## Pr0.5Sr0.5MnO3
Lab-measured results
Curie temperature: 265 K

## SmIr2 (Fd-3m, MgCu2 type)
Lab-measured results
Curie temperature: 36 K

## CeSi1.83 (tetragonal)
Lab-measured results
Curie temperature: 5.5 K

## Pd0.9959Fe0.0041
Lab-measured results
Curie temperature: 13 K